Reported measurements

| compound | superconducting temperature [K], experimental |
|---|---|
| HgBa2Ca2Cu3O8 (Hg-1223, record value at ambient pressure) | 135 |
| Hg1.49Re0.5Ba4Ca5Cu7O20 (2457, onset) | 93 |
| Sn (film, stanene, trilayer, MBE-grown on PbTe) | 1.1 |
| Y2C3 (I-43d, Pu2C3 type) | 15 |
| Zn (film, ultrathin, sandwiched between insulating layers) | 1.9 |
| RhMo | 1.97 |
| Cd (average of three devices) | 0.5197 |
| Ba4C60 | 6.7 |
| Ba0.75K0.25Fe2As2 | 26 |
| Cs0.3MoS2 | 6.8 |
| HgBa2CaCu2O6.5 | 128 |
| KMo6Se8 (Chevrel phase) | 9 |